Measured properties

compound	monoclinic angle β (measured) [°]
MnB4 (monoclinic)	122.71
LaSc3(BO3)4 (γ)	105.48
Na2CdMnFe(PO4)3 (alluaudite type)	114.51
CsPr(SO4)2(H2O)4 (monoclinic)	94.55
BaSn(PO4)2 (298 K)	94.561
K2Au2Ge2Se6 (monoclinic)	115.37
Ca4Mg(AsO3OH)2(AsO4)2(H2O)4 (irhtemite)	97.25
Na5Sn3Tl	105.07